Cs2TiI2Br4 is known to have a bandgap of approximately 1.38 eV.

What is the bandgap of Ag3SI (β)? It is 1.11 eV.